Measurements on SrF2 (Fm-3m, fluorite, 80 K) yield a static permittivity of 6.04.
Measurements on SiO (film, protected film) yield a static permittivity of 6.
By experiment, one obtains for NiNb2O6 (at 5 to 500 kHz, along b, 298 K) a static permittivity of 23.8.
By experiment, one obtains for Ba3CaTa2O9 (ceramic, at microwave frequency) a static permittivity of 30.
By experiment, one obtains for AlP (zincblende, 298 K) a static permittivity of 9.
Measurements on KF (Fm-3m, NaCl structure, 75 K) yield a static permittivity of 5.2.
Measurements on PbZr0.52Ti0.48O3 (film, 300-500 nm thick film, Au/PZT/Pt capacitor) yield a static permittivity of 1300.
By experiment, one obtains for NaNbO3 (along c, 298 K) a static permittivity of 670.
Measurements on K0.5Bi0.5TiO3 (ceramic, tetragonal perovskite, at 100 kHz, unpoled, undoped, 94.3% dense, 298 K) yield a static permittivity of 621.
By experiment, one obtains for TmFeO3 (orthoferrite, at 698 GHz, along b, 300 K) a static permittivity of 22.2.
By experiment, one obtains for Ag3AsS3 (proustite, constant strain (clamped), along c) a static permittivity of 18.
By experiment, one obtains for La2O3 (film, approximate) a static permittivity of 25.